{"formula": "Fe0.53Al0.47 (B2)", "source": "measured", "vacancy formation energy [kJ/mol]": 74}
{"formula": "ZnO (near surface, oxygen-annealed (O-rich), for Zn)", "source": "measured", "vacancy formation energy [kJ/mol]": 61.751}
{"formula": "Au", "source": "measured", "vacancy formation energy [kJ/mol]": 90.9}
{"formula": "Ni", "source": "measured", "vacancy formation energy [kJ/mol]": 150}